Experimental results

Measurements on NbBr5 (orthorhombic) yield a unit cell of a = 6.127 Å.

Measurements on CuNd3SnS7 (hexagonal) yield a unit cell of a = 10.04 Å.